ThB6 (Pm-3m, CaB6 type) by measurement -> microindentation hardness 1740 kgf/mm²
W2B5 (along c) by measurement -> microindentation hardness 2400 kgf/mm²
MoB (α, tetragonal) by measurement -> microindentation hardness 2350 kgf/mm²
KCl0.87Br0.13 by measurement -> microindentation hardness 19 kgf/mm²
WC by measurement -> microindentation hardness 2080 kgf/mm²
WC (1173 K) by measurement -> microindentation hardness 1300 kgf/mm²
NbC (face-centred cubic) by measurement -> microindentation hardness 2470 kgf/mm²
TiC (Fm-3m, rock salt (B1), 50 g load, mean value) by measurement -> microindentation hardness 3200 kgf/mm²
Au (20 g load, 30 s dwell, 293 K) by measurement -> microindentation hardness 67 kgf/mm²
Cr2B (tetragonal) by measurement -> microindentation hardness 1350 kgf/mm²
Mg7Zn3 (25 g load, plates in as-solidified alloy) by measurement -> microindentation hardness 320 kgf/mm²
MoB2 (hexagonal) by measurement -> microindentation hardness 1200 kgf/mm²